{"formula": "LaCoO3 (film, epitaxial tensile strain on SrTiO3)", "source": "measured", "magnetic order": "ferromagnetic"}
{"formula": "HoRh4B4 (along c)", "source": "measured", "magnetic order": "ferromagnetic"}